| formula | melting point [°C], measured |
|---|---|
| SiO2 (liquidus of crystalline silica) | 1723 |
| Tl4PbSe3 (congruent) | 550 |
| Mn2SiO4 (Pnma, olivine) | 1323 |
| NbO2 (tetragonal) | 1901 |